Measurements on Mn0.33TaS2 (P6322) yield a Curie-Weiss temperature of 112 K.

By experiment, one obtains for MnS (α) a Curie-Weiss temperature of -482 K.

By experiment, one obtains for Mn3O4 (I41/amd, hausmannite, approximate Curie-Weiss fit at high temperature) a Curie-Weiss temperature of -564 K.

Measurements on NdNi2Ge2 yield a Curie-Weiss temperature of -10 K.